Q: What Debye temperature has been measured for KBr (from heat capacity near T = half theta, calorimetric)?
A: 180 K.

Q: What Debye temperature has been measured for NaI (Fm-3m, rocksalt, low-temperature limit, calorimetric)?
A: 164 K.

Q: What Debye temperature has been measured for Ti (P63/mmc, hcp, from data near room temperature, calorimetric, 298 K)?
A: 360 K.

Q: What Debye temperature has been measured for Lu (value at 0 K, elastic)?
A: 185 K.

Task: give the experimental result for Bi (from low-temperature heat capacity, calorimetric).
Answer: Debye temperature 119 K

Task: give the experimental result for C (diamond, fit at T near theta/2, calorimetric).
Answer: Debye temperature 2050 K

Q: What Debye temperature has been measured for Si?
A: 635 K.

Task: give the experimental result for Sb (low-temperature limit, approximate).
Answer: Debye temperature 211 K

Task: give the experimental result for RbI (Fm-3m, NaCl structure, from elastic constants, elastic).
Answer: Debye temperature 101 K

Task: give the experimental result for Se70Ge30 (amorphous, glass, elastic).
Answer: Debye temperature 128 K

Q: What Debye temperature has been measured for PbS (divalent-ion scattering factors, diffraction)?
A: 143 K.

Task: give the experimental result for Al62Cu25.5Fe12.5 (powder, icosahedral quasicrystal, from Fe recoil-free fraction, fit below about 600 K).
Answer: Debye temperature 550 K

Task: give the experimental result for As (fitted where Cv is about half the Dulong-Petit value, calorimetric).
Answer: Debye temperature 285 K

Task: give the experimental result for Ti (P63/mmc, hcp).
Answer: Debye temperature 430 K

Task: give the experimental result for MgO (from low-temperature heat capacity, calorimetric).
Answer: Debye temperature 950 K

Q: What Debye temperature has been measured for NaF (Fm-3m, NaCl structure, from elastic constants, zero pressure, elastic)?
A: 474 K.

Q: What Debye temperature has been measured for KF (from elastic constants, elastic)?
A: 314 K.

Q: What Debye temperature has been measured for Zr (calorimetric)?
A: 290 K.

Q: What Debye temperature has been measured for Mg (Bloch-Grüneisen fit, high-temperature value (theta/3 to theta), resistivity)?
A: 340 K.

Q: What Debye temperature has been measured for MgB2 (P6/mmm, AlB2 type, calorimetric)?
A: 750 K.

Task: give the experimental result for HgTe (F-43m, zinc blende, calorimetric).
Answer: Debye temperature 112 K

Task: give the experimental result for Ag (limit T to 0 K, calorimetric, 0 K).
Answer: Debye temperature 226 K

Q: What Debye temperature has been measured for Pb0.884Cd0.116Te (anion site, from mean-square displacements, diffraction)?
A: 158 K.

Task: give the experimental result for Ba8Au6Ge40 (type-I clathrate, diffraction).
Answer: Debye temperature 251 K

Q: What Debye temperature has been measured for C (graphite)?
A: 1500 K.

Q: What Debye temperature has been measured for Ir (low-temperature limit, calorimetric)?
A: 420 K.

Q: What Debye temperature has been measured for BaF2 (Fm-3m, fluorite, from Hill average velocities, elastic, 298 K)?
A: 281 K.

Task: give the experimental result for Nb (Im-3m, bcc).
Answer: Debye temperature 284 K

Task: give the experimental result for Ni (from the -2 moment of the phonon spectrum (Debye-Waller type)).
Answer: Debye temperature 401 K

Task: give the experimental result for Eu8Ga16Ge30 (type-VIII clathrate, calorimetric).
Answer: Debye temperature 251 K

Q: What Debye temperature has been measured for NH4Al(SO4)2(H2O)12 (counted per ion, not per atom, elastic)?
A: 148 K.

Task: give the experimental result for C (P63/mmc, graphite, from heat capacity near T = half theta, calorimetric).
Answer: Debye temperature 760 K